By experiment, one obtains for ZrO2 (film, in ZrO2/SrO/ZrO2 capacitor stack, approximate, with TiN) a Schottky barrier for electrons of 2 eV.
Measurements on ZnO (film, apparent zero-bias barrier, ideality factor 2.9, inhomogeneous contact, film on Si, with Au, 298 K) yield a Schottky barrier for electrons of 0.6 eV.
Measurements on CdTe (low-resistivity n-type, with In) yield a Schottky barrier for electrons of 0.5 eV.
Measurements on Si (n-type, with Pd2Si) yield a Schottky barrier for electrons of 0.72 eV.
Measurements on GaAs ((100) face, n-type, excess Ga at interface before Al deposition, with Al) yield a Schottky barrier for electrons of 0.83 eV.
Measurements on SiC (6H, n-type, Schottky diode, with Au) yield a Schottky barrier for electrons of 1.4 eV.
By experiment, one obtains for GaAs (vacuum cleaved, with Au, 300 K) a Schottky barrier for electrons of 0.9 eV.
Measurements on GaN (n-type, ideality factor 1.5, with Nb) yield a Schottky barrier for electrons of 0.63 eV.
Measurements on GaAs ((100) face, n-type, clean surface, with Co) yield a Schottky barrier for electrons of 0.86 eV.
Measurements on InP (vacuum-cleaved surface, with Au, 298 K) yield a Schottky barrier for electrons of 0.49 eV.
By experiment, one obtains for ZnO ((000-1) face, chemically cleaned, air-exposed, ideality factor 1.1, with Au) a Schottky barrier for electrons of 0.69 eV.
Measurements on GaAs (n-type, with W, 300 K) yield a Schottky barrier for electrons of 0.77 eV.
Measurements on Si (n-type, before silicide formation, with Pt, 298 K) yield a Schottky barrier for electrons of 0.9 eV.
By experiment, one obtains for Si ((001) face, laterally homogeneous, image-force corrected, with PtSi) a Schottky barrier for electrons of 0.89 eV.
By experiment, one obtains for GaAs ((111) face, approximate value, (111)B face, with NiMnSb) a Schottky barrier for electrons of 0.8 eV.
By experiment, one obtains for GaN (n-type, with Pt) a Schottky barrier for electrons of 1.13 eV.
By experiment, one obtains for GaAs (sputtered contact, as-deposited, heavily doped n-type, with Ta, 298 K) a Schottky barrier for electrons of 0.86 eV.
By experiment, one obtains for SiO2 (amorphous, film, zero-field threshold, cubic yield fit, with Al) a Schottky barrier for electrons of 3.19 eV.
Measurements on SiO2 (metal Fermi level to SiO2 conduction band edge, MOS structure, with Cu) yield a Schottky barrier for electrons of 3.8 eV.
Measurements on SiO2 (amorphous, film, with Cu) yield a Schottky barrier for electrons of 3.8 eV.
By experiment, one obtains for InP ((110) face, clean surface, without H2S exposure, with Au) a Schottky barrier for electrons of 0.5 eV.
By experiment, one obtains for Si ((001) face, n-type, laterally homogeneous, image-force lowering not corrected, with Au) a Schottky barrier for electrons of 0.79 eV.
By experiment, one obtains for CdS (n-type, chemically treated surface, with Au) a Schottky barrier for electrons of 0.66 eV.
By experiment, one obtains for GaAs (film, 1e+16 carriers per cm³, MOCVD-grown GaAs, metal deposited in UHV, with Er) a Schottky barrier for electrons of 0.74 eV.
By experiment, one obtains for CdSe (n-type, with Al) a Schottky barrier for electrons of 0.36 eV.
Measurements on ZnO (film, ideality factor 2.68, film on Si, with Au, 298 K) yield a Schottky barrier for electrons of 0.68 eV.
Measurements on Si ((111) face, n-type, with IrSi3) yield a Schottky barrier for electrons of 0.98 eV.
By experiment, one obtains for SiC (P63mc, 4H, Si face, zero-field barrier, with Au) a Schottky barrier for electrons of 1.73 eV.
Measurements on Hg0.3Cd0.7Te ((111) face, I:KI:HBr etched surface, with Sb, 293 K) yield a Schottky barrier for electrons of 0.74 eV.
Measurements on GaAs ((100) face, 1e+18 carriers per cm³, electroless Au on Pd-activated surface, intermediate Pd submonolayer, with Au) yield a Schottky barrier for electrons of 0.88 eV.
Measurements on Si ((001) face, laterally homogeneous, image-force corrected, with PtSi) yield a Schottky barrier for electrons of 0.88 eV.
By experiment, one obtains for CdS (n-type, chemically prepared surface, with Pd, 300 K) a Schottky barrier for electrons of 0.59 eV.